Values from experiment

- K2SeBr6 (Fm-3m, K2PtCl6 type): unit cell (experimental) a = 10.36 Å